Zn3(PO4)2(H2O)4 (Pnma, at 589 nm, hopeite, least principal value) by measurement -> refractive index 1.572
ZnTe (film, at 600 nm, evaporated layer) by measurement -> refractive index 3.2
PbAlF3(OH)2 (P-1, at 589 nm, artroeite, middle principal value) by measurement -> refractive index 1.682
ZrO2 (film, visible) by measurement -> refractive index 2.1